When PbTi0.343Zr0.5684V0.0686Cd0.01W0.01O3 (ceramic, poled, along poling axis, constant stress) is measured, the static permittivity is 790.

When SrTiO3 (approximate value, 4 K) is measured, the static permittivity is 20000.

Researchers measured NaBr (Fm-3m, NaCl structure, 500 Hz to 20 MHz, 300 K) and found that its static permittivity is 6.29.

When BaZr(BO3)2 (ceramic, commercial LTCC product) is measured, the static permittivity is 7.

When Bi0.482Na0.44K0.042Ba0.036TiO3 (ceramic) is measured, the static permittivity is 933.

When Ce0.25Dy0.75Nb0.5Ta0.5TiO6 (ceramic, at microwave frequency) is measured, the static permittivity is 30.9.

When Pb0.9Sr0.1Zr0.53Ti0.47O3 (ceramic, poled ceramic, along poling axis, constant stress, 298 K) is measured, the static permittivity is 1129.

Researchers measured Pb0.94La0.06(Zr0.65Ti0.35)0.985O3 (ceramic, PLZT 6/65/35) and found that its static permittivity is 1210.

Researchers measured Sr2LuSbO6 (cubic, at 1 MHz) and found that its static permittivity is 11.3.

Researchers measured Sr(NO3)2 and found that its static permittivity is 5.17.

Researchers measured Ba5Nb3TaO15 (ceramic, microwave frequency) and found that its static permittivity is 37.2.

When SrTiO3 (film) is measured, the static permittivity is 120.

When CsCl is measured, the static permittivity is 6.68.

When Tb4O7 (at 0.5 to 1.5 MHz, 293 K) is measured, the static permittivity is 32.1.

Researchers measured NaBr and found that its static permittivity is 6.37.

When PbTiO3 (tetragonal perovskite, approximate, along c, 298 K) is measured, the static permittivity is 100.

When BaZr0.35Ti0.65O3 (film, perovskite, zero bias field, polycrystalline PLD film on Pt/Ti/SiO2/Si) is measured, the static permittivity is 419.

Researchers measured SrTiO3 (ceramic, low-temperature value, sol-gel derived ceramic) and found that its static permittivity is 6850.

When Ba0.6La4Ti3.6O13.8 (ceramic, microwave frequency) is measured, the static permittivity is 45.

When TiO2 (ceramic, microwave frequency) is measured, the static permittivity is 100.

Researchers measured BaTiO3 (constant strain (clamped), along c) and found that its static permittivity is 109.

When AgGaSe2 (I-42d, in the basal plane, 300 K) is measured, the static permittivity is 9.05.

When Bi6Zn2Ta4O21 (β, monoclinic zirconolite, at 1 MHz, approximate) is measured, the static permittivity is 63.

When Si is measured, the static permittivity is 12.5.